composition & method & heat of fusion [kcal/mol] \\
\hline
LiBr & experiment & 4.22 \\
AgNO3 & experiment & 2.886 \\
RbBr & experiment & 5.57 \\
CsNO3 & experiment & 3.25 \\
Li4SiO4 & experiment & 7.43 \\
Na2HPO4(H2O)12 & experiment & 23.9 \\
MoF6 & experiment & 1 \\
TaCl5 & experiment & 9.2 \\
RbF & experiment & 6.15 \\
Mg & experiment & 1.97 \\
Li2CO3 & experiment & 10.7 \\
P (white) & experiment & 0.157 \\
H2S2O7 & experiment & 3.18 \\
AgI (I) & experiment & 2.25 \\
Sb (A7) & experiment & 4.8 \\
Ga (orthorhombic) & experiment & 1.33 \\
Li2B4O7 & experiment & 29 \\
ICl & experiment & 2.773 \\
Hg2I2 & experiment & 6.5 \\
HgI2 & experiment & 4.65 \\
P (white) & experiment & 0.15 \\
N2O (solid, triple point) & experiment & 1.563 \\
NaCl & experiment & 7.3 \\
B2H6 & experiment & 1.06 \\